Measurements on BaNa0.5Os0.5O3 (perovskite, pseudocubic subcell, cube root of volume per formula unit) yield a unit cell of a = 4.14 Å. Measurements on NaFe3S5(H2O)2 (coyoteite) yield a unit cell of a = 7.409 Å, b = 9.881 Å, c = 6.441 Å. By experiment, one obtains for K0.45TiSe2 a unit cell of a = 3.581 Å. By experiment, one obtains for PuSi2 (I41/amd, ThSi2 type, along c) a unit cell of c = 13.55 Å. Measurements on Ba6Ta2O11 (face-centered cubic) yield a unit cell of a = 8.69 Å. Measurements on Mg3Si2O5(OH)4 (P63cm, lizardite-2H1) yield a unit cell of a = 5.318 Å, c = 14.541 Å. By experiment, one obtains for BaTiO3 (tetragonal) a unit cell of a = 3.985 Å. Measurements on SmFe4B4 (P4/ncc, tetragonal) yield a unit cell of a = 7.07 Å, c = 27.5 Å.